composition & method & heat of fusion [kcal/mol] \\
\hline
Sm (β) & experiment & 2.06 \\
Ba & experiment & 1.6 \\